compound & method & Young's modulus [GPa] \\
\hline
Al6Si2O13 (ceramic, mullite, sample density 2.77 g/cm3, not fully dense, 298 K) & experiment & 127 \\